Experimental results

[experimental] CsNiF3: unit cell = c = 5.22 Å
[experimental] ZnLa6Ge2S14 (hexagonal): unit cell = c = 5.83 Å
[experimental] MnFe2O4 (spinel): unit cell = a = 8.52 Å
[experimental] MgLiBi (F-43m, C1_b (half-Heusler)): unit cell = a = 6.74 Å